Experimental results

By experiment, one obtains for Er (along c, 293 K) a linear thermal expansion coefficient of 16.5 10⁻⁶/K.
Measurements on U (Im-3m, γ) yield a linear thermal expansion coefficient of 18 10⁻⁶/K.
By experiment, one obtains for Mg2SiO4 (ceramic, forsterite, 293 to 1273 K) a linear thermal expansion coefficient of 10.6 10⁻⁶/K.
Measurements on Fe (Fm-3m, γ (fcc), high-temperature phase) yield a linear thermal expansion coefficient of 21.5 10⁻⁶/K.
Measurements on Sm2Zr2O7 (Fd-3m, pyrochlore) yield a linear thermal expansion coefficient of 10.8 10⁻⁶/K.
By experiment, one obtains for PrGaO3 (average) a linear thermal expansion coefficient of 9.5 10⁻⁶/K.
Measurements on Al2O3 (800 K) yield a linear thermal expansion coefficient of 8.62 10⁻⁶/K.
By experiment, one obtains for NaBr (100 to 200 K) a linear thermal expansion coefficient of 31 10⁻⁶/K.
Measurements on SiO2 (amorphous, type I silica glass, 273 to 1273 K) yield a linear thermal expansion coefficient of 0.455 10⁻⁶/K.
By experiment, one obtains for SiO2 (amorphous, fused quartz, opaque fused quartz) a linear thermal expansion coefficient of 0.55 10⁻⁶/K.
Measurements on BeO (P63mc, wurtzite, 298 to 373 K) yield a linear thermal expansion coefficient of 5.5 10⁻⁶/K.
Measurements on Mo (293 to 1773 K) yield a linear thermal expansion coefficient of 6.51 10⁻⁶/K.
By experiment, one obtains for AlPO4 (AlPO-18, AEI-type, along a, 105 to 455 K) a linear thermal expansion coefficient of -11.94 10⁻⁶/K.
Measurements on TiB2 (hexagonal, in the basal plane, 298 to 1273 K) yield a linear thermal expansion coefficient of 6.6 10⁻⁶/K.
By experiment, one obtains for Ge22As20Se58 (amorphous, glass) a linear thermal expansion coefficient of 17 10⁻⁶/K.
Measurements on As2Te3 (amorphous) yield a linear thermal expansion coefficient of 19 10⁻⁶/K.
By experiment, one obtains for Mn3CoN (polycrystal, antiperovskite, 170 to 250 K) a linear thermal expansion coefficient of -3.73 10⁻⁶/K.
Measurements on ZrB2 (along c, 1000 to 2300 K) yield a linear thermal expansion coefficient of 7.65 10⁻⁶/K.
Measurements on Al (polycrystal, 99.98% purity, mean over range, 293 to 473 K) yield a linear thermal expansion coefficient of 24.5 10⁻⁶/K.
By experiment, one obtains for In0.998Pb0.002 (along c, 250 K) a linear thermal expansion coefficient of 1.7 10⁻⁶/K.
Measurements on Pt (99.9% purity) yield a linear thermal expansion coefficient of 8.9 10⁻⁶/K.
Measurements on ThN (powder, 1073 to 1573 K) yield a linear thermal expansion coefficient of 8.2 10⁻⁶/K.
By experiment, one obtains for Al2O3 (R-3c, sapphire, in the basal plane, 298 to 373 K) a linear thermal expansion coefficient of 5.7 10⁻⁶/K.
Measurements on Ho2O3 (approximate, one value for several rare-earth oxides, 298 to 933 K) yield a linear thermal expansion coefficient of 8.1 10⁻⁶/K.
Measurements on B2O3 (amorphous, approximate value, glass) yield a linear thermal expansion coefficient of 15 10⁻⁶/K.
Measurements on Ge (1000 K) yield a linear thermal expansion coefficient of 8.5 10⁻⁶/K.
By experiment, one obtains for Cr2O3 (473 K) a linear thermal expansion coefficient of 6.83 10⁻⁶/K.
Measurements on TiC (ceramic, cubic, approximate) yield a linear thermal expansion coefficient of 7.2 10⁻⁶/K.
By experiment, one obtains for Ni (commercially pure, 293 K) a linear thermal expansion coefficient of 13 10⁻⁶/K.
By experiment, one obtains for Pu (β, average over axes, 366 to 463 K) a linear thermal expansion coefficient of 42 10⁻⁶/K.
By experiment, one obtains for Pr2NiO4 (Ruddlesden-Popper, 1073 K) a linear thermal expansion coefficient of 13.6 10⁻⁶/K.
Measurements on AlN (P63mc, wurtzite, along c, 700 K) yield a linear thermal expansion coefficient of 4.22 10⁻⁶/K.